Reported measurements

Measurements on Gd yield a Curie temperature of 290.1 K.

By experiment, one obtains for EuS a Curie temperature of 16.2 K.

Measurements on Li0.5Fe1.32Ga1.18O4 yield a Curie temperature of 301 K.

By experiment, one obtains for ZnMn2As2 (approximate) a Curie temperature of 30 K.

By experiment, one obtains for Cu0.9Zn0.3Fe1.8O4 (heated in air, quenched) a Curie temperature of 463 K.

By experiment, one obtains for Fe2.8Sn0.2O4 (powder, inverse spinel) a Curie temperature of 680 K.

By experiment, one obtains for HoMo6S8 (Chevrel phase, approximate, superconductivity lost below) a Curie temperature of 0.7 K.

Measurements on Gd24Fe76 (amorphous, film) yield a Curie temperature of 480 K.

By experiment, one obtains for Eu8Ga16Ge30 (type-I clathrate, approximate) a Curie temperature of 35 K.

Measurements on Ni46Mn24Ga22Co4Cu4 yield a Curie temperature of 477 K.

By experiment, one obtains for La0.67Dy0.03Ca0.3MnO3 a Curie temperature of 240 K.

By experiment, one obtains for Ho0.98Dy0.02 (helix to distorted spiral with ferromagnetic c-axis component) a Curie temperature of 23 K.

Measurements on Ti3Co20B6 yield a Curie temperature of 478 K.

By experiment, one obtains for EuH1.9 a Curie temperature of 16 K.

By experiment, one obtains for Zn0.96Co0.04O (insulating, 4 at.% Co-doped ZnO) a Curie temperature of 790 K.

By experiment, one obtains for Cd0.98In0.02Cr2Se4 (in 0.9 kOe field, extrapolated from steepest part of magnetization curve) a Curie temperature of 137.5 K.

Measurements on LaMn2Si2 (I4/mmm, ThCr2Si2 type) yield a Curie temperature of 305 K.

Measurements on CrO2 (P42/mnm, rutile, approximate) yield a Curie temperature of 400 K.

Measurements on BaAl8Fe4O19 yield a Curie temperature of 314 K.

By experiment, one obtains for Cs2CuCl4(H2O)2 a Curie temperature of 0.76 K.

Measurements on La0.75Ba0.25MnO3 (approximate, nearly stoichiometric) yield a Curie temperature of 310 K.

By experiment, one obtains for DyCo2Fe2B a Curie temperature of 650 K.

By experiment, one obtains for Ni45Co5Mn31Ga19 (austenite, nominal composition) a Curie temperature of 420 K.

Measurements on La0.667Ba0.333MnO3 (perovskite) yield a Curie temperature of 337 K.